{"formula": "Cu0.5Fe0.5Cr2S1.5Se2.5 (Fd-3m, polycrystal, spinel, measured at 5 kOe)", "source": "experimental", "Curie temperature [K]": 283}
{"formula": "Nd2Fe12Co2B", "source": "experimental", "Curie temperature [K]": 700}
{"formula": "HoMo6S8 (Chevrel phase)", "source": "experimental", "Curie temperature [K]": 0.69}
{"formula": "YCo4B", "source": "experimental", "Curie temperature [K]": 380}
{"formula": "MnAs (first-order transition)", "source": "experimental", "Curie temperature [K]": 312}
{"formula": "Rb2CrCl3Br", "source": "experimental", "Curie temperature [K]": 55}
{"formula": "FeGe (P213, film, B20, 300 nm epitaxial (111) film on Si(111))", "source": "experimental", "Curie temperature [K]": 271}
{"formula": "CaBaCo4O7", "source": "experimental", "Curie temperature [K]": 64}